Values from experiment

compound, source, quadrupole splitting [mm/s]
"(NH4)2FeF5(H2O) (powder, for Fe, 300 K)", measured, 0.355
"Ru(NH3)5(NO)Cl3(H2O) (for Ru, 4.2 K)", measured, 0.36
"FeS2 (Pa-3, pyrite, mineral in coal, for Fe, 298 K)", measured, 0.64
"TeVO4 (beta, for Te, 80 K)", measured, 7
"LuFe4B (2c site, for Fe, 77 K)", measured, 0.66
"AlFeF5(H2O)2 (second of two fitted Fe2+ sites, for Fe, 297 K)", measured, 1.89
"(NH4)2FeF5 (β, for Fe, 300 K)", measured, 1.157
"Fe(Fe(CN)6) (hexacyanide Fe site, for Fe, 77 K)", measured, 0.43
"KAuI4 (liquid helium temperature, for Au)", measured, 1.28
"NbH0.40 (β, orthorhombic, dilute Fe probe in hydride component of Nb-Fe-H alloy, for Fe, 298 K)", measured, 0.29
"FeAsS (arsenopyrite, for Fe, 298 K)", measured, 1.16
"Pr2Fe14B (8j2 site, for Fe, 298 K)", measured, 0.32